composition	vacancy migration energy (measured) [eV]
NaCl (for Na)	0.715